With a forbidden gap of approximately 3.5 eV, ZnSnO3 is a wide-gap material. What is the forbidden gap of PbSnS3? It is 1.05 eV.